Values from experiment

Researchers measured Pt0.7Ni0.3 (solid solution, from solid Pt and Ni, 298 K) and found that its formation enthalpy is -7.238 kJ/mol.
When NH4NO3 (solid, 298 K) is measured, the formation enthalpy is -365.1 kJ/mol.
When POBr3 (298 K) is measured, the formation enthalpy is -458.1 kJ/mol.
Researchers measured Ca3(PO4)2 (rhomb, 298 K) and found that its formation enthalpy is -4117.1 kJ/mol.
Researchers measured Ca6Si6O17(OH)2 (298 K) and found that its formation enthalpy is -10025 kJ/mol.
When Cr2Se3 (γ, 298 K) is measured, the formation enthalpy is -246.7 kJ/mol.
When Hg2Cl2 (I4/mmm, calomel, 298.15 K) is measured, the formation enthalpy is -264.9 kJ/mol.
Researchers measured Cu0.21Zn0.79 (ε, 298 K) and found that its formation enthalpy is -7.2 kJ/mol.
When CaMg(CO3)2 (dolomite, 298 K) is measured, the formation enthalpy is -2324.5 kJ/mol.
When IrO2 is measured, the formation enthalpy is -240.2 kJ/mol.
When NaOH (298 K) is measured, the formation enthalpy is -427 kJ/mol.
When NbO2 (298 K) is measured, the formation enthalpy is -796.2 kJ/mol.
When CrO2 (TiO2 type) is measured, the formation enthalpy is -598 kJ/mol.
When B4C (298 K) is measured, the formation enthalpy is -71.13 kJ/mol.
When IrF6 is measured, the formation enthalpy is -580 kJ/mol.
Researchers measured HfB2 (hexagonal, 298 K) and found that its formation enthalpy is -336.6 kJ/mol.
When Li2S (cubic) is measured, the formation enthalpy is -447 kJ/mol.
When Pt4Pu (298 K) is measured, the formation enthalpy is -245 kJ/mol.
Researchers measured AgBr (298 K) and found that its formation enthalpy is -100 kJ/mol.
When Sb2S3 (amorphous, orange form, 298 K) is measured, the formation enthalpy is -151 kJ/mol.
When WCl3O is measured, the formation enthalpy is -694.1 kJ/mol.
When SrI2(NH3)6 is measured, the formation enthalpy is -1200 kJ/mol.
Researchers measured PH4Cl and found that its formation enthalpy is -145 kJ/mol.
When Ag2O (298 K) is measured, the formation enthalpy is -30.54 kJ/mol.